## NiS (for Ni, 723 to 873 K)
Measured results
diffusion prefactor D0: 0.00032 cm²/s

## Nb (for Co, 1580 to 1920 K)
Measured results
diffusion prefactor D0: 0.11 cm²/s

## GaSb (F-43m, zinc blende, for In, 593 to 923 K)
Measured results
diffusion prefactor D0: 1.2e-07 cm²/s

## U (polycrystal, γ, for Co, 1056 to 1262 K)
Measured results
diffusion prefactor D0: 0.000351 cm²/s

## C (for C, 2268 to 2620 K)
Measured results
diffusion prefactor D0: 2.4 cm²/s

## PbS (S excess, for Pb, 773 to 1073 K)
Measured results
diffusion prefactor D0: 2.6e-05 cm²/s

## Zn (for Au, in the basal plane, 620 to 688 K)
Measured results
diffusion prefactor D0: 0.29 cm²/s

## Si (intrinsic Si, neutral-vacancy component, for Si)
Measured results
diffusion prefactor D0: 0.015 cm²/s

## Si (interstitial diffusion, for He)
Measured results
diffusion prefactor D0: 0.11 cm²/s

## VH0.3 (powder, α, for H)
Measured results
diffusion prefactor D0: 0.00068 cm²/s

## U (Im-3m, γ, bcc, for U)
Measured results
diffusion prefactor D0: 0.00233 cm²/s

## Cu (Fm-3m, fcc, bulk self-diffusion, for Cu)
Measured results
diffusion prefactor D0: 0.2 cm²/s